Reported measurements

composition, source, heat of fusion [kJ/mol]
KNO3 (hexagonal), experimental, 9.7